Measured properties

formula, source, formation enthalpy [kJ/mol]
"CaTiSiO5 (titanite, 298 K)", experimental, -2603
ZrOCl2, experimental, -1083
CaSn3, experimental, -180
"NaCrO2 (hexagonal, 298 K)", experimental, -876.5
"Ca3Si(OH)6(SO4)(CO3)(H2O)12 (thaumasite, 298 K)", experimental, -8700
"PbF2 (Pnma, orthorhombic, 298 K)", experimental, -666.5
"Ag8SnSe6 (α, 298 K)", experimental, -320.4
CaH2 (298 K), experimental, -186.2
K2SO4 (298 K), experimental, -1431
Cu2S (orthorhombic), experimental, -79
CuCl (298 K), experimental, -136.4
"NiS (rhombohedral, 298 K)", experimental, -87.9
H4SiO4 (298 K), experimental, -1482.1
Ti2O3 (298 K), experimental, -1537
CsCl (298 K), experimental, -442.8
"GaP (relative to white phosphorus, 298 K)", experimental, -122.2
"ReO2(H2O)2 (precipitated, 298 K)", experimental, -1010
"KMg3AlSi3O10(OH)2 (phlogopite, 298 K)", experimental, -6203.9
Ca10(PO4)6(OH)2 (apatite), experimental, -13562
SnBi2Te4 (298 K), experimental, -170.5
NO2ClO4 (solid), experimental, 37
Sr(ClO4)2 (298 K), experimental, -772.8
"AlPO4 (berlinite, 298 K)", experimental, -1692
"TlCl (cubic, 298 K)", experimental, -204.2